compound, source, refractive index
"Mg(UO2)2(P0.818As0.182O4)2(H2O)10 (at 589 nm, saléeite, natural mineral, As:P = 1:4.5, along c)", measured, 1.6